Sm₄GaSbS₉ exhibits a band gap of 2.23 eV. The valence and conduction bands of GaP0.5As0.5 are separated by 2.03 eV.